{"formula": "Na5W3O9F5 (chiolite type, monoclinic, detwinned crystal)", "source": "measured", "monoclinic angle β [°]": 91}
{"formula": "Mn0.72Pb10.97Sb11.31S25.31Cl4.69O (monoclinic)", "source": "measured", "monoclinic angle β [°]": 106}
{"formula": "PbMnO2(OH) (quenselite)", "source": "measured", "monoclinic angle β [°]": 93}
{"formula": "K6Sn2Te6 (monoclinic)", "source": "measured", "monoclinic angle β [°]": 117}
{"formula": "Al13Co4 (τ2-Al13Co4)", "source": "measured", "monoclinic angle β [°]": 108}
{"formula": "Pb12.65Sb11.35S28.35Cl2.65 (monoclinic)", "source": "measured", "monoclinic angle β [°]": 96}
{"formula": "Sr10Al6O19 (monoclinic)", "source": "measured", "monoclinic angle β [°]": 104}
{"formula": "VNH4HP3O10", "source": "measured", "monoclinic angle β [°]": 112}
{"formula": "I2O5", "source": "measured", "monoclinic angle β [°]": 107}
{"formula": "Ca3SiO5 (M3, alite, monoclinic superstructure cell)", "source": "measured", "monoclinic angle β [°]": 94}
{"formula": "PbTi(S2O7)3", "source": "measured", "monoclinic angle β [°]": 93}
{"formula": "Eu2O3 (B-type)", "source": "measured", "monoclinic angle β [°]": 100}
{"formula": "TaTe2 (β, monoclinic)", "source": "measured", "monoclinic angle β [°]": 134}
{"formula": "AlNb11O29 (monoclinic)", "source": "measured", "monoclinic angle β [°]": 113}
{"formula": "PrPO4 (monazite)", "source": "measured", "monoclinic angle β [°]": 104}
{"formula": "Ba5Si8O21 (monoclinic)", "source": "measured", "monoclinic angle β [°]": 98}